Li₂HgGeSe₄
Band gap: 2.27 eV

Li₂ZrTeO₆
Band gap: 4.06 eV